Values from experiment

PmBr3 (PuBr3 type) was studied experimentally, and its unit cell equals a = 4.08 Å, b = 12.65 Å, c = 9.12 Å.

As measured, LiTaO3 (R3c, congruent composition, 298 K) is found to have a unit cell of a = 5.154 Å, c = 13.781 Å.